Measured properties

| compound | superconducting temperature [K], measured |
|---|---|
| LaFeAsO0.85F0.15 (P4/nmm, polycrystal) | 26 |
| YBa2Cu3O7 (onset at 96 K, oxygen content not determined) | 90 |
| V0.5Ti0.49Zr0.01 (polycrystal, bcc, as cast) | 7.7 |
| Nb0.163Ta0.157Ti0.169Zr0.171Hf0.175V0.165 (bcc) | 5.1 |
| Bi (film, thin film) | 6.2 |
| MgZn (A3-oP4 (AuCd type)) | 0.9 |
| Hg0.8Tl0.2Ba2Ca2Cu3O8 (ceramic, onset, as-synthesized) | 135 |
| YBa2Cu3O7 | 89 |
| TaSSe | 3.7 |
| Tl2Ba2CaCu2O8 (ceramic, 2212, zero resistance) | 105 |
| Ge10Lu5Rh4 (tP38 (Co4Sc5Si10)) | 2.8 |
| DyBaSrCu3O7 (Pmmm, maximum value) | 90 |
| Tl2Ba2Ca3Cu4O12 (Tl-2234, highest reported, ideal formula) | 119 |
| Sr4Sc2Fe2P2O6 | 17 |
| Y0.9Mo0.1C1.45 (A2C3 structure, cubic) | 14 |
| TaB (α-TlI type) | 4 |
| YBa2Cu3O7 (orthorhombic, oxygen content 7-x, x small) | 90 |
| Th | 1.4 |
| Nd1.855Ce0.145CuO4.02 (ceramic, zero resistance) | 13 |
| Y2Br2C2 | 5 |
| Ru7B3 | 2.6 |
| Bi2Sr2Ca3Cu4O12 (Bi2234) | 90 |
| ErBa2Cu3O7 (ceramic, layered perovskite) | 89 |
| Tl2Ba2Ca2Cu3O10 (ceramic, 2223, tetragonal, zero resistance; annealed 250 h at 750 C in sealed evacuated quartz; nominal Tl1.7Ba2Ca2.3Cu3Oz) | 127 |